Reported measurements

By experiment, one obtains for CaO (elastic, 300 K) a Debye temperature of 671 K.

Measurements on Mg2SiO4 (spinel, from room-temperature elastic moduli, elastic, 298 K) yield a Debye temperature of 904 K.

Measurements on Pd (Bloch-Grüneisen fit, high-temperature value (theta/3 to theta), resistivity) yield a Debye temperature of 270 K.

By experiment, one obtains for Cu (bulk, diffraction) a Debye temperature of 343 K.

Measurements on Gd (low-temperature limit) yield a Debye temperature of 182 K.

Measurements on Dy (approximate) yield a Debye temperature of 185 K.

Measurements on SnTe (effective value for the Te atom, from temperature dependence of 125Te resonance, for Te) yield a Debye temperature of 141 K.

By experiment, one obtains for Er0.8Pr0.2Ba2Cu3O6.9 (ceramic, 123, elastic, 80 K) a Debye temperature of 428 K.